Experiment gives V (Im-3m, bcc, from specific heat between θ/2 and θ, calorimetric) a Debye temperature of 380 K. Experiments find that Lu (Debye fit to CV after subtracting bare-band electron term, calorimetric, 20 to 300 K) has a Debye temperature of 160 K. Experiments find that Bi2O3 (α) has a Debye temperature of 316 K. Experiments find that Nb0.15Ta0.85 has a Debye temperature of 255 K. Experiments find that Ag (from isotropic elastic constants, elastic, 290 K) has a Debye temperature of 214 K. Experiment gives La (Fm-3m, fcc) a Debye temperature of 132 K. Experiment gives Sc (from low-temperature heat capacity, calorimetric) a Debye temperature of 360 K. Experiments find that SiC (P63mc, 4H) has a Debye temperature of 1297 K. Experiments find that W (from specific heat between half and 1.5 times theta, calorimetric) has a Debye temperature of 315 K. Experiment gives Ag (effective value at T near half the Debye temperature, calorimetric) a Debye temperature of 220 K. Experiment gives SiC (F-43m, 3C) a Debye temperature of 1080 K. Experiments find that KCl (limit at 0 K, calorimetric) has a Debye temperature of 235.1 K.